formula	melting point (experimental) [K]
ICl (α)	300
ZnTe (sphalerite)	1568
CsTiOAsO4	1322
Br2 (solid)	265.7